Measured properties

Researchers measured Fe2O3 (2p1/2, for Fe) and found that its core-level binding energy is 724.9 eV.
When Ni0.5Mg0.5Fe2O4 (spinel, 2p1/2, for Fe) is measured, the core-level binding energy is 726.4 eV.
Researchers measured Bi2S3 (polycrystal, 4f5/2, matrix of sample with 0.25 wt% FeCoNi added, Cl-doped, for Bi) and found that its core-level binding energy is 163.4 eV.
When KF (3s, for K) is measured, the core-level binding energy is 33.6 eV.
Researchers measured Cu (2p3/2, sputter cleaned, for Cu) and found that its core-level binding energy is 932.5 eV.
When Cu0.9Pd0.1 (2p1/2, for Cu) is measured, the core-level binding energy is 951.7 eV.
When Sn (3d3/2, for Sn) is measured, the core-level binding energy is 493.2 eV.
Researchers measured YbH2.6 (3d5/2, 4f13 component, mixed valence, for Yb) and found that its core-level binding energy is 1530 eV.
Researchers measured Cu (3p3/2, for Cu) and found that its core-level binding energy is 74 eV.
When NaI (4p, for I) is measured, the core-level binding energy is 124.3 eV.
Researchers measured Zn3(PO4)2 (P 2p, C 1s reference 285 eV, for P) and found that its core-level binding energy is 134.2 eV.
When Eu(IO3)3 (3d3/2, relative to vacuum level, for Eu) is measured, the core-level binding energy is 1172.6 eV.
When Tl2Ba2Ca2Cu3O10 (Tl-2223, 4f7/2, scraped in vacuum, for Tl) is measured, the core-level binding energy is 118.2 eV.
Researchers measured LiNi0.77Co0.1Mn0.1Cr0.03O2 (2p3/2, fitted Mn3+ component, C 1s = 284.6 eV, for Mn) and found that its core-level binding energy is 640.8 eV.
Researchers measured V (2s, for V) and found that its core-level binding energy is 626.9 eV.
When Na2CrO4 (Cr 2p level, for Cr) is measured, the core-level binding energy is 579.3 eV.